Values from experiment

Ag2Se (β, naumannite, orthorhombic) | experimental | unit cell a = 4.336 Å, b = 7.067 Å, c = 7.753 Å
Cs2AgLuCl6 (Fm-3m, elpasolite (cubic K2NaAlF6 type)) | experimental | unit cell a = 10.626 Å
ZnO (P63mc, wurtzite, bulk, unstrained) | experimental | unit cell c = 5.206 Å
Na5.7(AlO2)5.7(SiO2)10.3(H2O)12 (zeolite P, tetragonal (gismondine type)) | experimental | unit cell a = 10.11 Å, c = 9.83 Å